## TiOSO4 (298 K)
Lab-measured results
standard entropy: 95.5 J/(mol K)

## AgSnSe2 (298 K)
Lab-measured results
standard entropy: 162 J/(mol K)

## V2O5 (298 K)
Lab-measured results
standard entropy: 131 J/(mol K)

## Li2S (298 K)
Lab-measured results
standard entropy: 60.7 J/(mol K)

## FeSiO3 (ferrosilite, 298.15 K)
Lab-measured results
standard entropy: 94.6 J/(mol K)

## K2SnBr6 (298 K)
Lab-measured results
standard entropy: 443.1 J/(mol K)

## CaO (Fm-3m, 298.15 K)
Lab-measured results
standard entropy: 38.1 J/(mol K)

## Cu2GeS3 (298 K)
Lab-measured results
standard entropy: 190.3 J/(mol K)